{"formula": "CdGa2Se4 (I-4, thiogallate, rough value, 298 K)", "source": "experimental", "electron mobility [cm²/(V s)]": 33}
{"formula": "Ga2O3 (film, β, approximate, Si-doped n-type, LPCVD homoepitaxial on (010) substrate)", "source": "experimental", "electron mobility [cm²/(V s)]": 120}
{"formula": "AgInO2 (film, 3.3e+20 carriers per cm³, delafossite, Sn-doped, degenerate n-type, Hall, 298 K)", "source": "experimental", "electron mobility [cm²/(V s)]": 1.4}
{"formula": "Ag2S (β, n-type)", "source": "experimental", "electron mobility [cm²/(V s)]": 160}
{"formula": "ZnO (P63mc, wurtzite, highest observed; often 100-150)", "source": "experimental", "electron mobility [cm²/(V s)]": 205}
{"formula": "Ga0.92Al0.08As (film, 1.4e+18 carriers per cm³, n-type, S-doped, as grown, Hall, 300 K)", "source": "experimental", "electron mobility [cm²/(V s)]": 440}
{"formula": "InSb (purest material, drift, 300 K)", "source": "experimental", "electron mobility [cm²/(V s)]": 77000}
{"formula": "Ga2O3 (C2/m, film, 1.8e+17 carriers per cm³, β, Si-doped homoepitaxial (001) layer, Hall, 298 K)", "source": "experimental", "electron mobility [cm²/(V s)]": 111}
{"formula": "Xe (solid, zero-field limit, solid xenon, drift)", "source": "experimental", "electron mobility [cm²/(V s)]": 4500}
{"formula": "Si (approximate, low field, 298 K)", "source": "experimental", "electron mobility [cm²/(V s)]": 1400}
{"formula": "InAs (2.1e+16 carriers per cm³, 77 K)", "source": "experimental", "electron mobility [cm²/(V s)]": 48300}
{"formula": "ZnO (P63mc, film, 2e+18 carriers per cm³, wurtzite, undoped n-type, ALD, annealed at 950 C in N2)", "source": "experimental", "electron mobility [cm²/(V s)]": 22.1}